Laboratory data

In the laboratory, Cd(NO3)2(H2O)4 shows a melting point of 59.5 °C. According to lab measurements, Tm2O3 (cubic) has a melting point of 2341 °C. According to lab measurements, Zr4Si3 has a melting point of 2227 °C. According to lab measurements, XeOF4 (solid) has a melting point of -41 °C. In the laboratory, NH4Fe(SO4)2(H2O)12 (alum) shows a melting point of 40 °C. According to lab measurements, BrO2F (solid) has a melting point of -9 °C. In the laboratory, Te (P3121, hexagonal) shows a melting point of 452 °C. According to lab measurements, TiO2 (P42/mnm, rutile) has a melting point of 1847 °C. In the laboratory, CoSb (NiAs type) shows a melting point of 1193 °C. According to lab measurements, Ta3Si has a melting point of 2340 °C. According to lab measurements, SnTe (approximate) has a melting point of 796 °C. According to lab measurements, Ge2Sb2Te5 has a melting point of 616 °C.